Reported measurements

CuI (F-43m, marshite, X-ray density from cell) by measurement -> density 5.7 g/cm³
ZnS (cubic, 193 K) by measurement -> density 4.1 g/cm³
CoAs3 (Im-3, skutterudite, calculated from X-ray cell) by measurement -> density 6.8 g/cm³
Dy4S3(Si2O7) (tetragonal, calculated from X-ray cell) by measurement -> density 6.5 g/cm³
AlP by measurement -> density 2.4 g/cm³
ZrB2 (P6/mmm, C32) by measurement -> density 6.1 g/cm³
Cu2ZnGeS4 (orthorhombic, calculated from X-ray cell) by measurement -> density 4.3 g/cm³
PbIn2S4 (monoclinic) by measurement -> density 5.5 g/cm³
Na4P2O6(H2O)10 (monoclinic) by measurement -> density 1.8 g/cm³
KAlSi3O8 (microcline, 298 K) by measurement -> density 2.6 g/cm³
KN3 (293 K) by measurement -> density 2 g/cm³
K (293 K) by measurement -> density 0.86 g/cm³
Al2O3 (polycrystal, commercial alumina fibre, 298 K) by measurement -> density 3.9 g/cm³
Ce0.5Er1.5PbSi2S8 (trigonal, calculated from lattice parameters) by measurement -> density 4.7 g/cm³
KBr (initial density of shock-compression sample) by measurement -> density 2.8 g/cm³
MgNH4PO4(H2O)6 (298 K) by measurement -> density 1.7 g/cm³